Reported measurements

As measured, GaP (single acceptor (0/-), for Cr) is found to have a defect level above the valence band of 1.12 eV.
As measured, Ge (double acceptor, first ionization, for Cr) is found to have a defect level above the valence band of 0.07 eV.
As measured, GaSb (acceptor, for Si) is found to have a defect level above the valence band of 0.0094 eV.
As measured, Si (donor, 0/+ transition, A configuration, for interstitial carbon-substitutional carbon pair (CiSiCs)) is found to have a defect level above the valence band of 0.09 eV.
Si (bistable pair, first configuration, for Cu-Au pair) was studied experimentally, and its defect level above the valence band equals 0.32 eV.
As measured, Ge (double acceptor, second ionization level, for Ni) is found to have a defect level above the valence band of 0.44 eV.
As measured, Si (substitutional, acceptor (0/-), DLTS activation energy, for Cu) is found to have a defect level above the valence band of 0.478 eV.
BN (cubic, acceptor, activation energy, for Be) was studied experimentally, and its defect level above the valence band equals 0.23 eV.
Ge (double acceptor, second ionization level, for Fe) was studied experimentally, and its defect level above the valence band equals 0.47 eV.
SiC (shallow acceptor, for B) was studied experimentally, and its defect level above the valence band equals 0.3 eV.
As measured, SiC (F-43m, 3C, acceptor, for Al) is found to have a defect level above the valence band of 0.277 eV.
Si (double donor, interstitial Hf, doped in melt, for Hf) was studied experimentally, and its defect level above the valence band equals 0.32 eV.
As measured, GaAs (acceptor, for Li) is found to have a defect level above the valence band of 0.143 eV.
As measured, Ge (charge state not determined, for Cr) is found to have a defect level above the valence band of 0.12 eV.
ZnGeP2 (acceptor, Zn site, for Cu) was studied experimentally, and its defect level above the valence band equals 0.3 eV.
As measured, Ge (double acceptor, (2-/-), substitutional, for Zn) is found to have a defect level above the valence band of 0.1 eV.